Ga0.2In0.8Sb
Bandgap: 0.23 eV

chromium diantimonide (CrSb2)
Bandgap: 0.16 eV